Values from experiment

Ge (self-diffusion, for Ge) by measurement -> diffusion prefactor D0 13.6 cm²/s